| composition | optical gap [eV], measured |
|---|---|
| LaVO3 (film) | 1.08 |